{"formula": "Ba2NiReO6 (P3m1, powder, six-layer hexagonal, for Ni, along c)", "source": "experimental", "ordered moment [μB]": 1.6}
{"formula": "NpCu2Ge2 (I4/mmm, ThCr2Si2 type, for Np)", "source": "experimental", "ordered moment [μB]": 1.2}
{"formula": "Mn2As (site I, for Mn)", "source": "experimental", "ordered moment [μB]": 3.7}
{"formula": "Na2NiFeF7 (for Fe, 4.2 K)", "source": "experimental", "ordered moment [μB]": 4.93}
{"formula": "Mn2Sb (P4/nmm, Cu2Sb type, M(II) site, for Mn)", "source": "experimental", "ordered moment [μB]": 3.87}
{"formula": "PrFe4As12 (filled skutterudite, in 0.5 T along [001], moment tilted 79 degrees from [001], for Fe, 2 K)", "source": "experimental", "ordered moment [μB]": 0.56}
{"formula": "U0.95Th0.05Pt3 (below the Neel temperature, for U)", "source": "experimental", "ordered moment [μB]": 0.65}
{"formula": "FeCo (Pm-3m, CuZn type, ordered state, for Fe)", "source": "experimental", "ordered moment [μB]": 3}
{"formula": "NdMg3 (Fm-3m, DO3, for Nd, 2 K)", "source": "experimental", "ordered moment [μB]": 1.3}
{"formula": "Cr (cubic, sinusoidal structure, for Cr)", "source": "experimental", "ordered moment [μB]": 0.6}
{"formula": "Er2Ba4Cu7O14.9 (powder, for Er, along b, 0.025 K)", "source": "experimental", "ordered moment [μB]": 3.7}
{"formula": "Cr (for Cr)", "source": "experimental", "ordered moment [μB]": 0.4}
{"formula": "V2O3 (monoclinic, low-temperature insulating phase, for V)", "source": "experimental", "ordered moment [μB]": 1.2}
{"formula": "FeCo (Pm-3m, CuZn type, ordered state, for Co)", "source": "experimental", "ordered moment [μB]": 1.9}
{"formula": "Nd2Fe17N2.4 (18f site, for Fe, 295 K)", "source": "experimental", "ordered moment [μB]": 1.5}
{"formula": "DyMo6S8 (for Dy, along [111])", "source": "experimental", "ordered moment [μB]": 8.77}
{"formula": "FeCl2 (hexagonal, for Fe)", "source": "experimental", "ordered moment [μB]": 4.4}
{"formula": "HoSb (Fm-3m, for Ho)", "source": "experimental", "ordered moment [μB]": 9.3}
{"formula": "U(Pt0.95Pd0.05)3 (for U)", "source": "experimental", "ordered moment [μB]": 0.6}
{"formula": "Er0.9Th0.1 (P63/mmc, hcp, c-axis ferromagnet, normal component disordered, for Er, along c)", "source": "experimental", "ordered moment [μB]": 8}
{"formula": "CoPd (for Pd)", "source": "experimental", "ordered moment [μB]": 0.35}
{"formula": "LaCrO3 (Pnma, orthorhombic, for Cr)", "source": "experimental", "ordered moment [μB]": 2.8}
{"formula": "FeV (Pm-3m, CsCl type, ordered, approximate, derived from sublattice moments of 80% ordered sample, for Fe)", "source": "experimental", "ordered moment [μB]": 1.14}
{"formula": "Nd0.5Sr0.5MnO3 (Mn3+ site, charge-ordered state, for Mn)", "source": "experimental", "ordered moment [μB]": 3}
{"formula": "Er0.9Tb0.1 (c-axis component of cone, average per rare-earth atom, along c, 4.2 K)", "source": "experimental", "ordered moment [μB]": 7.8}
{"formula": "RbVBr3 (P63/mmc, for V)", "source": "experimental", "ordered moment [μB]": 1.53}
{"formula": "CrPt (P4/mmm, CuAuI type, atomically ordered, for Cr, 300 K)", "source": "experimental", "ordered moment [μB]": 2.24}
{"formula": "CrTiNdO5 (Pbam, for Cr, 1.5 K)", "source": "experimental", "ordered moment [μB]": 2.95}
{"formula": "TbSe (Fm-3m, for Tb, 4.2 K)", "source": "experimental", "ordered moment [μB]": 7.5}
{"formula": "Y2Fe14B (P42/mnm, 4e site, for Fe, 20 K)", "source": "experimental", "ordered moment [μB]": 2.71}
{"formula": "BiCoO3 (tetragonal, for Co, 300 K)", "source": "experimental", "ordered moment [μB]": 2.93}
{"formula": "Co3O4 (Fd-3m, spinel, Co2+ on tetrahedral A sites, for Co, 4.2 K)", "source": "experimental", "ordered moment [μB]": 3.26}